According to lab measurements, Mg2SiO4 (wadsleyite (β)) has an elastic constant C11 of 370.47 GPa.
In the laboratory, Fe0.940Si0.060 (cubic, adiabatic, 298 K) shows an elastic constant C11 of 218.6 GPa.
In the laboratory, Fe (α) shows an elastic constant C11 of 230.1 GPa.
In the laboratory, Cu (77 K) shows an elastic constant C11 of 175.86 GPa.
In the laboratory, CsBr (Pm-3m, CsCl structure, adiabatic, 4.2 K) shows an elastic constant C11 of 34.37 GPa.
According to lab measurements, Mo has an elastic constant C11 of 477 GPa.
According to lab measurements, Ag0.98Au0.02 (294 K) has an elastic constant C11 of 124.2 GPa.
According to lab measurements, Fe (Im-3m, bcc, 298 K) has an elastic constant C11 of 231.4 GPa.
In the laboratory, Hf (P63/mmc, hcp) shows an elastic constant C11 of 181 GPa.
According to lab measurements, SiO2 (α-quartz, constant field) has an elastic constant C11 of 86.8 GPa.
According to lab measurements, Cu0.9541Zn0.0459 (298 K) has an elastic constant C11 of 163.4 GPa.
According to lab measurements, PbSe (298 K) has an elastic constant C11 of 123.7 GPa.